Laboratory data

Experiment gives WSe2 (in the basal plane) a static permittivity of 16.

Experiments find that Ba4.5Sm9Ti18O54 (ceramic, at microwave frequency) has a static permittivity of 78.9.

Experiment gives SiO2 (amorphous, film, thermally grown, approximate) a static permittivity of 3.9.

Experiments find that KNbO3 (orthorhombic perovskite, mm2, along a) has a static permittivity of 140.

Experiments find that Ba3NiTa2O9 (ceramic, perovskite, microwave, about 7 GHz) has a static permittivity of 23.

Experiments find that KBr (Fm-3m, B1, 100 Hz to 10 GHz) has a static permittivity of 4.9.

Experiment gives SrSO4 (celestine, at 75 cm wavelength, along c) a static permittivity of 8.3.

Experiment gives SiC (6H) a static permittivity of 9.3.

Experiments find that NaH3(SeO3)2 (at 200 kHz, approximate, along a, 273 K) has a static permittivity of 75.

Experiments find that CaTiO3 (ceramic, microwave frequency) has a static permittivity of 160.

Experiment gives ZnO (P63mc, wurtzite, in the basal plane) a static permittivity of 8.15.

Experiments find that BaSnO3 (Pm-3m, ceramic, cubic perovskite) has a static permittivity of 20.

Experiment gives FeCO3 (siderite, at 75 cm wavelength, in the basal plane) a static permittivity of 7.9.

Experiments find that CuGaS2 (along c) has a static permittivity of 7.6.

Experiments find that MgO has a static permittivity of 9.742.

Experiments find that PbMg0.2233Nb0.4467Ti0.33O3 (ceramic, constant stress, near morphotropic phase boundary) has a static permittivity of 5000.